- Ag2Se (β, tetragonal): unit cell (lab-measured) a = 7.06 Å, c = 4.98 Å
- Mn0.4302Fe2.5698O4 (Fd-3m, spinel, quenched from 1400 C in 0.001 atm O2): unit cell (lab-measured) a = 8.459 Å
- Al (99.999% purity, 298 K): unit cell (lab-measured) a = 4.05 Å
- Nd2F(AuF4)5 (P41212): unit cell (lab-measured) a = 8.27 Å, c = 25.792 Å